CuBiS₂ is characterized by a bandgap of 1.65 eV.

The bandgap in K₂Ag₂SnS₄ amounts to 2.66 eV.

LuMo₆S₈ has a bandgap of 0 eV. It is a metal.

Take the bandgap of CdGa₂S₂Se₂ to be 2.67 eV.